Experimental results

PbTe (cubic, 300 K) by measurement -> elastic constant C44 13 GPa
RbI (180 K) by measurement -> elastic constant C44 2.8 GPa
ZnO (P63mc, zincite, constant electric field, 298 K) by measurement -> elastic constant C44 45 GPa
NH4H2PO4 by measurement -> elastic constant C44 8.7 GPa